{"formula": "Co (P63/mmc, ε, hcp)", "source": "experimental", "elastic constant C33 [GPa]": 335}
{"formula": "Mg1.826Fe0.162SiO4 (olivine)", "source": "experimental", "elastic constant C33 [GPa]": 232}
{"formula": "Ti (P63/mmc, hcp, 573 K)", "source": "experimental", "elastic constant C33 [GPa]": 169.6}
{"formula": "SiO2 (α-quartz)", "source": "experimental", "elastic constant C33 [GPa]": 107.2}